In the laboratory, SiI4 shows a standard entropy of 265 J/(mol K). According to lab measurements, RbO2 (298 K) has a standard entropy of 130 J/(mol K).